Some typical values of the forbidden gap are 3.85 eV for Mg3(VO4)2 and 0 eV for Al2Mg3.